Measured properties

- BeO (ceramic, dense ceramic): Knoop hardness (experimental) 1500 kgf/mm²
- VC (473 K): Knoop hardness (experimental) 1700 kgf/mm²